Laboratory data

Measurements on Cs3Sb (p-type) yield a band gap of 1.6 eV. Measurements on Pb2V3Se5O18 (orthorhombic) yield a band gap of 3.14 eV. By experiment, one obtains for InP (F-43m, zincblende, value listed with bound-exciton luminescence data) a band gap of 1.42 eV. Measurements on ZnSnP2 (I-42d, chalcopyrite, at Γ) yield a band gap of 1.66 eV. Measurements on CaO yield a band gap of 6.9 eV. Measurements on Cu2O (direct, lowest (yellow) interband transition) yield a band gap of 2.2 eV. By experiment, one obtains for NaCl (Fm-3m, rock salt (B1)) a band gap of 8.44 eV. Measurements on K3Sb (P63/mmc, hexagonal, Na3As type, n-type) yield a band gap of 1.1 eV.